In the laboratory, C (film, diamond, epitaxial CVD film, heavily boron-doped (2.9 mass% B), single indentation at 156 nm depth) shows a Young's modulus of 914.6 GPa.